Values from experiment

AgInSe2 (I-42d, chalcopyrite) was studied experimentally, and its microindentation hardness equals 1.9 GPa.
ZrB2 (hexagonal) was studied experimentally, and its microindentation hardness equals 22 GPa.
Al2O3 (R-3c, sapphire (α), along 60 deg from c) was studied experimentally, and its microindentation hardness equals 23 GPa.
Ge was studied experimentally, and its microindentation hardness equals 7.6 GPa.
As measured, Mo2C is found to have a microindentation hardness of 16 GPa.
SiC (ceramic, skeleton region within SiC/Fe-20Cr composite) was studied experimentally, and its microindentation hardness equals 21 GPa.
As measured, ZnSiP2 (I-42d, chalcopyrite) is found to have a microindentation hardness of 12 GPa.
ZnSiP2 (chalcopyrite) was studied experimentally, and its microindentation hardness equals 11 GPa.
Cr4B (load 0.5 N, 298 K) was studied experimentally, and its microindentation hardness equals 12 GPa.
As measured, Mo2B is found to have a microindentation hardness of 16 GPa.
As measured, Ge is found to have a microindentation hardness of 8.6 GPa.
As measured, TiN (film, arc coating on WC-Co, after 300 °C air anneal) is found to have a microindentation hardness of 32 GPa.
W2C (hexagonal) was studied experimentally, and its microindentation hardness equals 30 GPa.
Sc5Si3 (load 0.2 N, 293 K) was studied experimentally, and its microindentation hardness equals 9.7 GPa.
As measured, LuB12 (load 1 N, 298 K) is found to have a microindentation hardness of 28 GPa.
As measured, SiC (ceramic, 298 K) is found to have a microindentation hardness of 26 GPa.